formula	linear thermal expansion coefficient (lab-measured) [10⁻⁶/K]
Al2O3 (ceramic, transparent lamp tube)	8
SiC (ceramic, hot-isostatic-pressed, >99.5% SiC, zero porosity, 303 to 1773 K)	4.5